Experimental results

CaCO3 (298 K) was studied experimentally, and its formation enthalpy equals -1210 kJ/mol.
Cu0.2Tl4.8Te3 (298 K) was studied experimentally, and its formation enthalpy equals -213 kJ/mol.
As measured, Mg2SiO4 (Pnma, forsterite, 298 K) is found to have a formation enthalpy of -2170 kJ/mol.
Ba1.033UO3.134 (298.15 K) was studied experimentally, and its formation enthalpy equals -1720 kJ/mol.
Sb2O3 (β, cubic) was studied experimentally, and its formation enthalpy equals -721 kJ/mol.
As measured, TiO2 (298 K) is found to have a formation enthalpy of -943 kJ/mol.
LuPt (298 K) was studied experimentally, and its formation enthalpy equals -237 kJ/mol.
As measured, Mo2C (β, hexagonal, 298 K) is found to have a formation enthalpy of -49 kJ/mol.
Sr(ClO3)2 (orthorhombic) was studied experimentally, and its formation enthalpy equals -744 kJ/mol.
As4O6 (monoclinic, 298 K) was studied experimentally, and its formation enthalpy equals -1310 kJ/mol.
As measured, K2S4O6 (monoclinic) is found to have a formation enthalpy of -1770 kJ/mol.
As measured, Tl2Se (tetragonal, 298 K) is found to have a formation enthalpy of -93 kJ/mol.